Experimental results

## Bi0.70Ba0.30Fe0.65Ti0.325Zn0.025O3 (ceramic, perovskite, doped with 1 mol% MnO2)
Experimental results
ferroelectric Curie temperature: 529 °C

## BaBi4Ti4O15 (ceramic, bismuth layer structure, about 95% dense, at 100 kHz)
Experimental results
ferroelectric Curie temperature: 391 °C

## Pb(NbO3)2 (approximate)
Experimental results
ferroelectric Curie temperature: 570 °C

## (K0.48Na0.52NbO3)0.961(BiGaO3)0.004(Bi0.5Na0.5ZrO3)0.035 (ceramic)
Experimental results
ferroelectric Curie temperature: 341 °C

## Pb3CoTa2O9 (perovskite)
Experimental results
ferroelectric Curie temperature: -140 °C

## BaTiO3 (ceramic, nanograin ceramic, grain size 50 nm, on cooling)
Experimental results
ferroelectric Curie temperature: 115 °C

## BaTiO3 (tetragonal, upper limit of tetragonal ferroelectric phase)
Experimental results
ferroelectric Curie temperature: 120 °C

## Pb0.93La0.07(Zr0.65Ti0.35)0.9825O3 (ceramic)
Experimental results
ferroelectric Curie temperature: 150 °C

## KNO3 (γ (phase III), on cooling from calcite phase, approximate)
Experimental results
ferroelectric Curie temperature: 124 °C

## K0.46Na0.46Li0.05Ag0.03Nb0.95Ta0.05O3 (ceramic, perovskite)
Experimental results
ferroelectric Curie temperature: 438 °C

## LiNbO3 (R3c, trigonal, doped with 6% MgO)
Experimental results
ferroelectric Curie temperature: 1218 °C

## PbTiO3 (film, sol-gel film)
Experimental results
ferroelectric Curie temperature: 490 °C